Laboratory data

By experiment, one obtains for CeCuSi (P63/mmc, Ni2In type, for Ce, in the basal plane) an ordered moment of 1.25 μB. Measurements on NiTiO3 (for Ni) yield an ordered moment of 2.3 μB. Measurements on Na2NiFeF7 (for Ni, 55 K) yield an ordered moment of 0.97 μB. By experiment, one obtains for Mn4N (face-centre site, antiparallel to corner site, for Mn) an ordered moment of 0.9 μB. Measurements on EuO (Fm-3m, rock salt, for Eu) yield an ordered moment of 6.9 μB. By experiment, one obtains for CrAs (Pnma, for Cr, 77 K) an ordered moment of 2 μB. Measurements on Y2Co14B (site 16k1, for Co) yield an ordered moment of 1.17 μB. By experiment, one obtains for Fe3O4 (B (octahedral) site, possibly 1.2% Ti, room temperature uncertain, for Fe, 298 K) an ordered moment of 3.6 μB. Measurements on MnFe2O4 (Fd-3m, spinel, octahedral B-site average, about 90% Fe, rest Mn, for Fe, 4.2 K) yield an ordered moment of 4.6 μB. Measurements on TbCo2Si2 (I4/mmm, powder, ThCr2Si2 type, for Tb, along c, 4.2 K) yield an ordered moment of 8.9 μB. By experiment, one obtains for NdSb (for Nd, 4.2 K) an ordered moment of 2.99 μB. Measurements on Mn3Zn0.96N (R-3, polycrystal, M_NTE antiferromagnetic, trigonal, for Mn, 160 K) yield an ordered moment of 2.74 μB. Measurements on CeRh1.2Ru0.8Si2 (for Ce, along c) yield an ordered moment of 0.65 μB. Measurements on Mn (α, site IV1, noncollinear antiferromagnetic state, Freeman-Watson form factor, for Mn) yield an ordered moment of 0.17 μB. Measurements on YCrO3 (Pnma, for Cr, 4.2 K) yield an ordered moment of 2.96 μB. Measurements on Fe3O4 (A (tetrahedral) site, 1.2% Ti, room temperature uncertain, for Fe, 298 K) yield an ordered moment of 3.82 μB. By experiment, one obtains for Gd2Cl3 (Gd1 site (octahedra bases), not saturated at 14.5 K, for Gd, 14.5 K) an ordered moment of 5.5 μB. By experiment, one obtains for Y2Co14B (site 8j1, for Co) an ordered moment of 1.53 μB. Measurements on YBa2Cu3O6 (approximate, for Cu) yield an ordered moment of 0.5 μB. By experiment, one obtains for Fe0.47Rh0.53 (Pm-3m, powder, CsCl type, approximate, ferromagnetic state above 60 C, for Fe) an ordered moment of 3 μB. By experiment, one obtains for Cr (bcc, maximum amplitude of spin-density wave, low temperature, for Cr) an ordered moment of 0.59 μB. By experiment, one obtains for Y3Co11B4 (Co 3g site, error 0.2, for Co, 2 K) an ordered moment of 0.1 μB. Measurements on NiO (form factor extrapolated to forward direction, for Ni) yield an ordered moment of 1.81 μB. By experiment, one obtains for Fe2O3 (R-3c, hematite (alpha, corundum structure), for Fe) an ordered moment of 4.9 μB. By experiment, one obtains for MnFe2O4 (Fd-3m, powder, spinel, mean over tetrahedral A site, about 81% Mn, rest Fe, for Mn, 4.2 K) an ordered moment of 4.6 μB. By experiment, one obtains for Y2Fe12.13Si1.87B (P42/mnm, 4c site, for Fe, 8 K) an ordered moment of 1.5 μB. Measurements on UIrGe (Pnma, TiNiSi type, for U) yield an ordered moment of 0.36 μB. By experiment, one obtains for Fe0.257Ni0.743 (for Fe) an ordered moment of 2.91 μB. By experiment, one obtains for HoCo3B2 (for Co, 4.5 K) an ordered moment of 0.11 μB. Measurements on Ni0.9Mn0.1 (in 20 kOe field, for Ni, 298 K) yield an ordered moment of 0.436 μB. Measurements on Rb2CrCl4 (I4/mmm, K2NiF4 type, combined powder and single-crystal result, for Cr, in the basal plane, 4.2 K) yield an ordered moment of 3.7 μB. By experiment, one obtains for Fe3Pt (Pm-3m, Cu3Au type, atomically ordered, for Fe, 4.2 K) an ordered moment of 2.7 μB.